Task: give the experimental result for Cs4CuSb2Cl12.
Answer: band gap 1.0 eV

Task: give the experimental result for Si (diamond structure).
Answer: band gap 1.12 eV